Reported measurements

compound & method & density [g/cm³] \\
\hline
B10.5C & experiment & 2.465 \\
Na0.58Mn2O4(H2O)1.5 (C2/m, birnessite, from X-ray cell) & experiment & 3.377 \\